formula, source, melting point [°C]
"As (stable grey form, rhombohedral, under pressure; sublimes at normal pressure)", measured, 814
Re (approximate), measured, 3180
H2 (solid), measured, -259
Pt0.761Ru0.239 (solidus), measured, 1843
PdF2, measured, 952
Mo (cubic), measured, 2620
Ga (orthorhombic), measured, 29.7
Rb5Zr4F21, measured, 445
"Tl4SnS4 (monoclinic, congruent)", measured, 468
Fe3Sb2, measured, 1010
CdS, measured, 1476
BaBi8B2O16 (incongruent), measured, 725
WC (hexagonal), measured, 2750
MnTiO3 (incongruent), measured, 1390
BaYF5, measured, 940
MgFe2O4 (magnesioferrite), measured, 1760